Yb by measurement -> density 6.95 g/cm³
Na3Mn(PO4)(CO3) (P21/m, sidorenkite) by measurement -> density 2.9 g/cm³
Ni0.6Cu0.4Fe2O4 (Fd-3m, powder, cubic spinel) by measurement -> density 5.43 g/cm³
HgAl2S4 (tetragonal, chalcopyrite type) by measurement -> density 4.08 g/cm³
C (amorphous, film, ta-C, 11 nm thick film) by measurement -> density 3.07 g/cm³
Ni (fcc, 298 K) by measurement -> density 8.86 g/cm³
CdCO3 (R-3c, calcite type) by measurement -> density 4.96 g/cm³
Cu (20 K) by measurement -> density 9 g/cm³
Ca2FeMn4Zn2Si2O10(OH)8 (C2, franklinfurnaceite, calculated from unit cell) by measurement -> density 3.74 g/cm³
N2H5ClO4 (solid) by measurement -> density 1.94 g/cm³
Ne (solid, solid at melting point, 24.56 K) by measurement -> density 1.434 g/cm³
Cd(ReO4)2 by measurement -> density 5.99 g/cm³
YbHCl (P4/nmm, PbFCl type (matlockite), X-ray density) by measurement -> density 6.875 g/cm³
Ca2B6O11(H2O)5 (colemanite) by measurement -> density 2.46 g/cm³
HgTe (F-43m, zincblende, 300 K) by measurement -> density 8.076 g/cm³
Nb2Be17 (rhombohedral) by measurement -> density 3.28 g/cm³
H2O (hexagonal ice) by measurement -> density 0.9167 g/cm³
PbTeF6 (powder, monoclinic, calculated from lattice parameters) by measurement -> density 6.04 g/cm³
GdPb2BiS5 (orthorhombic, calculated from lattice parameters) by measurement -> density 6.76 g/cm³
SrB4O7 (orthorhombic) by measurement -> density 4.01 g/cm³
Ti (fibre or wire) by measurement -> density 4.5 g/cm³
MnSO4(H2O)4 (P21/c, monoclinic, 288 K) by measurement -> density 2.261 g/cm³
YB12 by measurement -> density 3.444 g/cm³
Pu2O3 (bcc) by measurement -> density 10.2 g/cm³